Experimental results

K2ZnO2 (orthorhombic) | lab-measured | density 3.4 g/cm³
AlB12 (β, theoretical density) | lab-measured | density 2.6 g/cm³
NaNO3 (nitratite) | lab-measured | density 2.3 g/cm³
ScPO4 (tetragonal) | lab-measured | density 3.7 g/cm³
Cu2GeS3 (cubic, high-temperature allotrope, 300 K) | lab-measured | density 4.5 g/cm³
AgYTe2 (trigonal, CuScS2 type) | lab-measured | density 6.6 g/cm³
KCl (Fm-3m, halite, from X-ray cell) | lab-measured | density 2 g/cm³
Cu3Ba8In4N5 (orthorhombic, from X-ray cell) | lab-measured | density 5.9 g/cm³
RhSb3 (X-ray density) | lab-measured | density 8 g/cm³
SiO2 (tridymite, specific gravity of natural mineral) | lab-measured | density 2.3 g/cm³
P (white, cubic) | lab-measured | density 1.8 g/cm³
La3InS6 (P21212, La3InS6 type, directly measured density) | lab-measured | density 5.2 g/cm³